Measured properties

Researchers measured Ca (Ca-IV, to Ca-V) and found that its transition pressure is 139 GPa. When HgTe (to metallic state) is measured, the transition pressure is 8.4 GPa.